Experiment gives RbF (cubic) a melting point of 1050 K.
Experiments find that PBr3 has a melting point of 232 K.
Experiment gives P (P4 (white)) a melting point of 317 K.
Experiments find that Fe0.60Co0.40 (γ, liquidus) has a melting point of 1760 K.
Experiments find that TiC has a melting point of 3430 K.
Experiments find that TaB2 (P6/mmm) has a melting point of 3310 K.
Experiments find that CaCl2(H2O)6 (incongruent) has a melting point of 304 K.
Experiment gives CuGaSe2 a melting point of 1340 K.